Values from experiment

| formula | refractive index, experimental |
|---|---|
| Mg0.4Fe1.6SiO4 (Pnma, at 589 nm, olivine, natural mineral, minor Mn and Ca, least principal value) | 1.788 |
| Ca(H2PO4)2 (at 589 nm, greatest principal value) | 1.601 |
| CaAl12O19 (at 589 nm, least principal value) | 1.75 |
| SiC (at 10000 nm, in the basal plane) | 1.1 |
| (NH4)2TiO(SO4)2(H2O)1 (at 589 nm, middle principal value) | 1.587 |
| Nd2O3 (film, at 2000 nm, substrate at 300 C) | 1.95 |
| TiO2 (P42/mnm, powder, rutile, typical pigment, average index) | 2.76 |
| Al2Si2O5(OH)4 (at 589 nm, kaolinite, average of narrow range, middle principal value) | 1.564 |
| FeF3 (at 525 nm, rhombohedral) | 1.54 |
| ZnS (F-43m, at 420 nm, zincblende, natural crystal, about 0.2% FeS) | 2.517 |
| InP (long-wavelength electronic limit n_inf, extrapolated) | 3.09 |
| LiNbO3 (R3c, at 420 nm, congruent composition, along c) | 2.3038 |
| KReO4 (at 589 nm, along c) | 1.673 |
| BaTiO3 (at 633 nm, tetragonal, in the basal plane) | 2.386 |
| Cs2Cd(SO4)2(H2O)6 (at 656 nm, monoclinic, least principal value) | 1.4951 |
| Pt(NH3)4Cl2(H2O) (at 589 nm, tetragonal, along c) | 1.667 |
| Cu (film, at 950 nm, evaporated on glass, annealed or aged) | 0.13 |
| Au (at 650 nm, bulk metal) | 0.19 |
| BaB2O4 (at 1064 nm, β, along c, 293 K) | 1.54 |
| Mg2B2O5 (P21/c, at 589 nm, suanite, greatest principal value) | 1.67 |
| CaO (cubic, 293 K) | 1.837 |
| Fe3(PO4)2(H2O)8 (C2/m, at 589 nm, vivianite, greatest principal value) | 1.6294 |
| Mn7SbAsO12 (Imma, at 589 nm, manganostibite, greatest principal value) | 1.96 |
| CaVO(Si4O10)(H2O)4 (at 589 nm, pentagonite, greatest principal value) | 1.547 |
| Ca2MgSi2O7 (P-421m, at 589 nm, akermanite, along c) | 1.638 |
| TaSi2 (P6222, at 400 nm, C40, in the basal plane) | 2.49 |
| CaB2O4(H2O)2 (P21/c, at 589 nm, uralborite, middle principal value) | 1.609 |
| CuPbFe2(SO4)2(OH)6(H2O) (at 589 nm, beaverite, in the basal plane) | 1.83 |
| NaAlSi2O6 (C2/c, at 589 nm, jadeite, greatest principal value) | 1.652 |
| SnO2 (P42/mnm, cassiterite, red light, in the basal plane) | 1.9765 |
| Ca5Si6O16(OH)2(H2O)4 (C2221, at 589 nm, tobermorite, biaxial negative sample, greatest principal value) | 1.567 |
| Pb2Al4(CO3)4(OH)8(H2O)3 (at 589 nm, dundasite, approximate, middle principal value) | 1.716 |